Values from experiment

Ho by measurement -> heat of fusion 2.9 kcal/mol
CsCl by measurement -> heat of fusion 4.84 kcal/mol
CoSi2 by measurement -> heat of fusion 23.94 kcal/mol
Al2O3 (α) by measurement -> heat of fusion 26 kcal/mol
PbB4O7 (orthorhombic) by measurement -> heat of fusion 31.5 kcal/mol
DyCl3 (C2/m, AlCl3 type) by measurement -> heat of fusion 6.1 kcal/mol
Na2SO4 by measurement -> heat of fusion 5.67 kcal/mol
SnBr4 by measurement -> heat of fusion 3.1 kcal/mol
AgF by measurement -> heat of fusion 4 kcal/mol
AsH3 by measurement -> heat of fusion 0.285 kcal/mol
H3PO2 by measurement -> heat of fusion 2.31 kcal/mol
PuCl3 (at the melting point, from difference of reaction enthalpies) by measurement -> heat of fusion 14.7 kcal/mol
CrSi2 by measurement -> heat of fusion 30.55 kcal/mol
GaSb by measurement -> heat of fusion 15.8 kcal/mol
SiI4 by measurement -> heat of fusion 4.7 kcal/mol
Zn (A3) by measurement -> heat of fusion 1.6 kcal/mol
H2S by measurement -> heat of fusion 0.586 kcal/mol
CaO by measurement -> heat of fusion 19 kcal/mol
I2 by measurement -> heat of fusion 3.6 kcal/mol
Na3AlF6 by measurement -> heat of fusion 27.64 kcal/mol
BeF2 (α) by measurement -> heat of fusion 1.14 kcal/mol
Na3AlF6 (cryolite) by measurement -> heat of fusion 25.64 kcal/mol
Al2Te3 by measurement -> heat of fusion 11.95 kcal/mol
Au by measurement -> heat of fusion 3.16 kcal/mol